Experimental results

LaFe4Sb12 (3d5/2, for Sb) by measurement -> core-level binding energy 528 eV
Pd (3p3/2, for Pd) by measurement -> core-level binding energy 532.3 eV